Experimental results

[experimental] RbBr (Fm-3m, film, NaCl structure, 200 K): zone-centre TO phonon = 90 cm⁻¹
[experimental] SiC: zone-centre TO phonon = 794 cm⁻¹
[experimental] CaS: zone-centre TO phonon = 229 cm⁻¹
[experimental] GaN (film, wurtzite, E1): zone-centre TO phonon = 560 cm⁻¹
[experimental] LiCl (Fm-3m, NaCl type): zone-centre TO phonon = 191 cm⁻¹
[experimental] AlP (F-43m, sphalerite, 298 K): zone-centre TO phonon = 439 cm⁻¹
[experimental] ZnS (P63mc, wurtzite, A1): zone-centre TO phonon = 270 cm⁻¹
[experimental] RbCl (Fm-3m, NaCl structure): zone-centre TO phonon = 118 cm⁻¹